{"formula": "Au (fcc, coherent twin boundary, 1273 K)", "source": "measured", "grain-boundary energy [J/m²]": 0.015}
{"formula": "Fe (general grain boundary, not twin)", "source": "measured", "grain-boundary energy [J/m²]": 0.78}
{"formula": "Cu (polycrystal, large-angle boundary, free energy)", "source": "measured", "grain-boundary energy [J/m²]": 0.6}
{"formula": "Ag (general grain boundary)", "source": "measured", "grain-boundary energy [J/m²]": 0.4}